Ni (99.9% pure, 473 K) | experimental | thermal conductivity 73 W/(m K)
CaCO3 (in the basal plane, 83 K) | experimental | thermal conductivity 17 W/(m K)
Cu (oxygen-free copper) | experimental | thermal conductivity 401 W/(m K)
ZrC (Fm-3m, rocksalt, 298 K) | experimental | thermal conductivity 24.6 W/(m K)
BeO | experimental | thermal conductivity 320 W/(m K)
V (bcc) | experimental | thermal conductivity 35.1 W/(m K)
Bi (273 to 373 K) | experimental | thermal conductivity 7.95 W/(m K)
Rh (1200 K) | experimental | thermal conductivity 116 W/(m K)
Zn (polycrystal, pure, soft, cast, 296 K) | experimental | thermal conductivity 113 W/(m K)
Pd (293 K) | experimental | thermal conductivity 72 W/(m K)
C (monolayer, graphene, supported on SiO2/Si substrate, approximate value, in the basal plane) | experimental | thermal conductivity 600 W/(m K)
GaAs | experimental | thermal conductivity 53 W/(m K)
Al6Si2O13 (ceramic, mullite, 1273 K) | experimental | thermal conductivity 3.8379 W/(m K)
Cu (373 K) | experimental | thermal conductivity 386 W/(m K)
ZnS (polycrystal, vapor deposited, 298 K) | experimental | thermal conductivity 23 W/(m K)
KCl (typical, depends on purity and specimen size, 0.4 K) | experimental | thermal conductivity 1.6 W/(m K)
NaCl (Fm-3m, polycrystal, halite, 0.5% porosity, 298 K) | experimental | thermal conductivity 6.1 W/(m K)
MgAl2O4 (ceramic, spinel, 373 K) | experimental | thermal conductivity 15.07 W/(m K)
TiC (ceramic, typical value, 298 K) | experimental | thermal conductivity 34.6 W/(m K)
KI (typical, depends on purity and specimen size, 0.6 K) | experimental | thermal conductivity 22 W/(m K)
Cu (291 K) | experimental | thermal conductivity 373 W/(m K)
Al (fcc, 99.996% purity, 298 K) | experimental | thermal conductivity 235.2 W/(m K)
Mg2SiO4 (forsterite, average value) | experimental | thermal conductivity 5.1 W/(m K)
B4C (293 K) | experimental | thermal conductivity 27.2 W/(m K)